[measured] InP (low temperature, 100 A single quantum well, with In0.53Ga0.47As, In0.53Ga0.47As's edge is higher): size of the valence band offset = 390 meV
[measured] Ga0.5Al0.5As (deduced from modulation-doped p-channel heterojunction, with GaAs, GaAs's edge is higher): size of the valence band offset = 210 meV
[measured] In0.05Ga0.95As (heavy-hole band offset, InGaAs strained to GaAs, with GaAs): size of the valence band offset = 36 meV
[measured] In0.53Ga0.47As (InGaAs grown on InP, with InP): size of the valence band offset = 440 meV